| formula | band gap [eV], measured |
|---|---|
| BN (hexagonal, direct, estimated from experiment) | 6.0 |